compound & method & elastic constant C44 [GPa] \\
\hline
Y3Fe5O12 (Ia-3d, garnet, adiabatic, 298 K) & experiment & 76.4 \\
Mg1.82Fe0.18SiO4 (olivine, 298 K) & experiment & 63.5 \\
Y2O3 (cubic, 298 K) & experiment & 67 \\
TmZn (300 K) & experiment & 52.2 \\
LiNbO3 (trigonal, adiabatic, 298 K) & experiment & 60 \\
Zn (hexagonal close-packed, shear modulus in the glide system, 1/s44) & experiment & 40.01 \\
Mn0.45Zn0.50Fe2.05O4 (298 K) & experiment & 88.5 \\
Pb0.47Sn0.53Te (Fm-3m, NaCl structure, 298 K) & experiment & 14.1 \\